Task: give the experimental result for TmAl.
Answer: Néel temperature 10 K

Task: give the experimental result for LaFeAsO (Cmme, orthorhombic, Fe sublattice, spin-density wave).
Answer: Néel temperature 140 K